Values from experiment

[measured] Fe (Im-3m, α, bcc, for Fe): activation energy of diffusion = 59.7 kcal/mol
[measured] Ti (polycrystal, β, high-activation-energy term of two-exponential fit, for Mo, 1173 to 1923 K): activation energy of diffusion = 65 kcal/mol
[measured] Ni0.65Fe0.35 (Fe percentage not stated as atomic or weight, for Ni, 1087 to 1473 K): activation energy of diffusion = 54.8 kcal/mol
[measured] CaAl2Si4O12(H2O)6 (chabazite, self-diffusion of zeolitic water, for H2O): activation energy of diffusion = 8.7 kcal/mol
[measured] Nb0.5U0.5 (polycrystal, for Nb, 1473 to 1723 K): activation energy of diffusion = 72.7 kcal/mol
[measured] Sn (I41/amd, β, for Sn, in the basal plane, 451 to 495 K): activation energy of diffusion = 23.3 kcal/mol
[measured] Ti0.846Fe0.154 (Im-3m, bcc, 17.5 wt% Fe, for Fe, 1119 to 1372 K): activation energy of diffusion = 58.1 kcal/mol
[measured] Sn (single crystal and polycrystal, for Co, 413 to 490 K): activation energy of diffusion = 22 kcal/mol